## Ba7.98Ga15.80Cu0.018Sn30.10 (I-43m, 3.1e+19 carriers per cm³, type-VIII clathrate, n-type, Hall, 300 K)
Experimental results
electron mobility: 45 cm²/(V s)

## Pb2P2Se6
Experimental results
electron mobility: 10 cm²/(V s)

## SiC (P63mc, 4H, 298 K)
Experimental results
electron mobility: 980 cm²/(V s)

## SiC (α, 6H, 298 K)
Experimental results
electron mobility: 400 cm²/(V s)

## Ga2O3
Experimental results
electron mobility: 180 cm²/(V s)

## CdSnAs1.4P0.6 (9e+17 carriers per cm³, 300 K)
Experimental results
electron mobility: 2100 cm²/(V s)

## MgO (1673 K)
Experimental results
electron mobility: 13 cm²/(V s)

## GaAs (2.5e+17 carriers per cm³, n-type, irradiated 6 h, annealed, Hall, 298 K)
Experimental results
electron mobility: 2940 cm²/(V s)